By experiment, one obtains for MnAl (P4/mmm, film, L1_0) a saturation magnetisation of 0.452 T.